Measurements on Se (amorphous, 298 K) yield a Vickers hardness of 0.35 GPa.
Measurements on Zr2AlC (polycrystal, made by molten Al infiltration) yield a Vickers hardness of 4.5 GPa.
Measurements on Si5.8Al0.2O0.2N7.8 (ceramic, β-sialon, sintered with Y2O3 additive, about 98% dense, 298 K) yield a Vickers hardness of 17.6 GPa.
By experiment, one obtains for MgAl2O4 (polycrystal) a Vickers hardness of 14.1 GPa.
Measurements on BN (F-43m, cubic) yield a Vickers hardness of 50 GPa.
By experiment, one obtains for Al3Fe (300 K) a Vickers hardness of 8 GPa.
Measurements on Nb3Al (polycrystal, nanocrystalline, maximum at 35 nm grain size, 300 K) yield a Vickers hardness of 10.5 GPa.
Measurements on Cu3SbSe4 yield a Vickers hardness of 0.65 GPa.
By experiment, one obtains for GaAs ((100) face, 7e+17 carriers per cm³, n-type doped, load 50 gf, 298 K) a Vickers hardness of 6.9 GPa.
Measurements on Al2O3 (ceramic, α, 99% dense, load 0.10 N, grain size about 1 um, 298 K) yield a Vickers hardness of 29 GPa.
Measurements on Ge (Fd-3m, diamond) yield a Vickers hardness of 7.2 GPa.
Measurements on Si3N4 (ceramic, hot-pressed with about 10 wt% Y2O3 and 5 wt% Al2O3 sintering additives, 300 g load, 298 K) yield a Vickers hardness of 18.9 GPa.
By experiment, one obtains for Al2O3 a Vickers hardness of 25 GPa.
Measurements on MoSi2 (I4/mmm, polycrystal, C11b, hot-pressed at 1880 C, grain size 22.2 um) yield a Vickers hardness of 9.12 GPa.
Measurements on Si3N4 (ceramic, commercial sintered grade SN282, 298 K) yield a Vickers hardness of 15.3 GPa.
Measurements on LaAl11O18 (ceramic, La-β-Al2O3, sintered at 1625 C for 4 h) yield a Vickers hardness of 12.6 GPa.
By experiment, one obtains for ZrP2O7 (ceramic, about 96% dense, pressureless sintered) a Vickers hardness of 4.5 GPa.
Measurements on Cu4Al3 (polycrystal, ζ, 49 N load) yield a Vickers hardness of 6.11 GPa.
By experiment, one obtains for SiO2 (amorphous) a Vickers hardness of 7.6 GPa.
By experiment, one obtains for Ce0.9Sm0.1O1.95 (ceramic, about 98% dense, 20 N load, citric-acid-fuel powder) a Vickers hardness of 7.63 GPa.
Measurements on (ZrO2)0.97(Y2O3)0.03 (ceramic, tetragonal, grain size 0.19 um) yield a Vickers hardness of 12.62 GPa.
Measurements on InP ((100) face, 50 g load) yield a Vickers hardness of 4.3 GPa.
By experiment, one obtains for CaF2 (Fm-3m, fluorite) a Vickers hardness of 2.48 GPa.
By experiment, one obtains for NbC (Fm-3m, NaCl type) a Vickers hardness of 24 GPa.
Measurements on Sm (approximate) yield a Vickers hardness of 0.427 GPa.
By experiment, one obtains for CaF2 (Fm-3m, fluorite) a Vickers hardness of 2 GPa.
Measurements on Ti3SiC2 (polycrystal, 312 MAX phase, 100 N load, 3-5 um grains) yield a Vickers hardness of 4 GPa.
Measurements on Si3N4 (ceramic, hot-pressed) yield a Vickers hardness of 18.9 GPa.
Measurements on Y4Al2O9 (ceramic, YAM, monoclinic, 100 N load, dense) yield a Vickers hardness of 4.3 GPa.
Measurements on Si3N4 (ceramic, hot-pressed with 1% MgO, 10 kg load, H = P/2d^2, 298 K) yield a Vickers hardness of 14.7 GPa.
Measurements on YBa2Cu3O7 (oxygen content 7-x, 293 K) yield a Vickers hardness of 5.2 GPa.
By experiment, one obtains for Si3Al3O3N5 (ceramic, β'-sialon, 156 N load, hot pressed 1800 °C, 2% 15R phase) a Vickers hardness of 13.3 GPa.